Values from experiment

When GaAs ((110) face, n-type, air-exposed cleaved surface, unannealed, with Ag, I-V) is measured, the Schottky barrier for electrons is 0.95 eV.